{"formula": "Ga2O3 (β, 298 K)", "source": "measured", "elastic constant C46 [GPa]": 6}